- SiO2 (for As): activation energy of diffusion (experimental) 4.9 eV
- SrO (for Sr, 1473 to 1673 K): activation energy of diffusion (experimental) 2.76 eV
- HgTe (for Ag, 523 to 623 K): activation energy of diffusion (experimental) 0.8 eV
- Ti0.92Sn0.08 (β, for Sn, 1363 to 1523 K): activation energy of diffusion (experimental) 1.2923 eV